composition	static permittivity (experimental)
Ca0.7Nd0.3Ti0.7Al0.3O3 (ceramic, at microwave frequency)	44
Ca0.35La0.65Ti0.35Al0.65O3 (perovskite, at microwave frequency)	37